Measured properties

compound	unit cell (experimental)
BaUF6 (LaF3 type)	a = 7.403 Å, c = 7.482 Å
BaFeO2.95 (P63/mmc, hexagonal BaTiO3 type)	a = 5.674 Å, c = 13.74 Å